BaAl2O4(H2O)7 (at 589 nm, greatest principal value) by measurement -> refractive index 1.6
AsS (at 575 nm, realgar, greatest principal value, 298 K) by measurement -> refractive index 2.7
Ge (Fd-3m, at 9720 nm, diamond, 300 K) by measurement -> refractive index 4
Al2O3 (at 589 nm) by measurement -> refractive index 1.8
Pt(NH3)2Cl2 (isomer with NH3 trans to Cl, middle principal value) by measurement -> refractive index 1.8
CuCl (at 694-773 nm, 15 K) by measurement -> refractive index 1.9
CuAlTe2 (I-42d, chalcopyrite) by measurement -> refractive index 3.3
ZnS (β) by measurement -> refractive index 2.4
Na2SO4 (at 589 nm, orthorhombic, middle principal value) by measurement -> refractive index 1.5
CdTe (at 10600 nm, 298 K) by measurement -> refractive index 2.7
Zn2SiO4 (at 589 nm, willemite, in the basal plane) by measurement -> refractive index 1.7
HfO2 (film, at 260 nm, polycrystalline film) by measurement -> refractive index 2.3
Na2SbF5 (at 589 nm, middle principal value) by measurement -> refractive index 1.5
AlO(OH) (at 589 nm, diaspore, least principal value) by measurement -> refractive index 1.7
AgCl (at 500 nm) by measurement -> refractive index 2.1
Ge4SbTe5 (Fm-3m, film, at 650 nm, rock salt) by measurement -> refractive index 3.2
Mg5(PO4)2(CO3)(OH)2(H2O)4.5 (P21/c, at 589 nm, kovdorskite, greatest principal value) by measurement -> refractive index 1.5
Pr2(SO4)3(H2O)8 (at 589 nm, monoclinic, least principal value) by measurement -> refractive index 1.5
InAs (long-wavelength limit, n infinity) by measurement -> refractive index 3.5
FeAl2(PO4)2(OH)2(H2O)6 (P-1, at 589 nm, vauxite, middle principal value) by measurement -> refractive index 1.6
NaFe3(SO4)2(OH)6 (at 589 nm, along c) by measurement -> refractive index 1.8
U(MoO4)2(OH)2(H2O)2 (at 589 nm, iriginite, least principal value) by measurement -> refractive index 1.7
CsI (at 540 nm, Tl-activated) by measurement -> refractive index 1.8
CaCO3 (R-3c, calcite, greatest principal value) by measurement -> refractive index 1.6